Ca0.99Eu0.01AlSiN3 (Cmc21, powder, mean of five Ca/Eu-N distances, for Ca-N) by measurement -> bond length 2.4949 Å
Cs2CuCl4 (for Cu-Cl) by measurement -> bond length 2.22 Å
BaSO4 (barite, mean over SO4 tetrahedron, for S-O) by measurement -> bond length 1.478 Å
LiAlSi4O10 (petalite, mean over LiO4 tetrahedron, for Li-O) by measurement -> bond length 1.95 Å
K2S2 (hP12, one of two inequivalent S-S dimers, for S-S) by measurement -> bond length 2.11 Å
HfS3 (P21/m, ZrSe3 type, variant A, intrachain chalcogen pair, for S-S) by measurement -> bond length 2.102 Å
Cs2ZnCl4 (two equal bonds of four in distorted tetrahedron, for Zn-Cl) by measurement -> bond length 2.252 Å
PdS (one of four unequal Pd-S bond lengths, for Pd-S) by measurement -> bond length 2.34 Å